Reported measurements

Ni0.78Fe0.22 (78 Permalloy) by measurement -> Curie temperature 873 K
Fe4N (Pm-3m, γ') by measurement -> Curie temperature 767 K
NiFe2O4 (trevorite) by measurement -> Curie temperature 860 K
Co (γ) by measurement -> Curie temperature 1395 K
NiMnO3 (R-3) by measurement -> Curie temperature 435 K
Co2MnSi (bulk) by measurement -> Curie temperature 985 K
La(Fe0.96Co0.04)11.9Si1.1 (Fm-3c, NaZn13 type) by measurement -> Curie temperature 243 K
NiMn2O4 (approximate) by measurement -> Curie temperature 100 K
Fe (cubic) by measurement -> Curie temperature 1043 K
NiFeGaO4 (spinel) by measurement -> Curie temperature 444 K
La0.65Ca0.3Na0.05MnO3 (Pnma, polycrystal, orthorhombic perovskite) by measurement -> Curie temperature 295 K
LiHoF4 by measurement -> Curie temperature 1.53 K